Measured properties

composition	extinction coefficient (experimental)
Pb (at 589.3 nm, 298 K)	3.48
NaCl (film, at 55000 nm)	4.11
Al (film, at 546 nm, evaporated)	5.99
ZnTe (film, at 650 nm)	0.21